Task: give the experimental result for Pr (P63/mmc, polycrystal, α, as cast, 298 K).
Answer: Vickers hardness 0.37 GPa

Q: What Vickers hardness has been measured for Ti (hcp, Meyer hardness, 1.08 HV, load about 2 N)?
A: 1.112 GPa.

Q: What Vickers hardness has been measured for SiC ((0001) face, α, Meyer hardness, 1.08 HV)?
A: 32.4 GPa.

Q: What Vickers hardness has been measured for MgAl2O4 (Fd-3m, ceramic, spinel, approximate, spark plasma sintered at 1350 °C, >99.9% dense)?
A: 16 GPa.

Q: What Vickers hardness has been measured for SiO2 (quartz)?
A: 10 GPa.

Task: give the experimental result for Ta (Im-3m, bcc (A2)).
Answer: Vickers hardness 0.873 GPa

Q: What Vickers hardness has been measured for Ta (1473 K)?
A: 0.21 GPa.

Task: give the experimental result for C (diamond, synthetic diamond).
Answer: Vickers hardness 100 GPa

Q: What Vickers hardness has been measured for TiB2?
A: 34 GPa.

Task: give the experimental result for Pd80Si20 (amorphous).
Answer: Vickers hardness 3.25 GPa

Q: What Vickers hardness has been measured for C (Fd-3m, (111) face, diamond, synthetic type Ib, 4.91 N load, corrected for indenter elastic deformation)?
A: 79.7 GPa.

Task: give the experimental result for B4C (ceramic).
Answer: Vickers hardness 35 GPa

Task: give the experimental result for Al2O3 (ceramic, 99.7% pure, >99% dense, 2 um grains).
Answer: Vickers hardness 16.1 GPa

Q: What Vickers hardness has been measured for Al2O3 (ceramic, 99.8% Al2O3, bulk density 3.96 g/cm3)?
A: 18 GPa.

Q: What Vickers hardness has been measured for C60 (fcc three-dimensional polymer, high-pressure high-temperature polymerized, lattice constant 12.9 A)?
A: 70 GPa.

Q: What Vickers hardness has been measured for Si3N4 (ceramic, α and β mixture, HIP with sintering aids, 1 kg load, 15 s, 773 K)?
A: 17 GPa.